Reported measurements

composition & method & density [g/cm³] \\
\hline
Ca3Al2Si3O12 (grossularite) & experiment & 3.5 \\
Mg (hexagonal, 293 K) & experiment & 1.75 \\
NH4CoPO4(H2O) (orthorhombic) & experiment & 2.66 \\
FeAs2 (loellingite) & experiment & 7.477 \\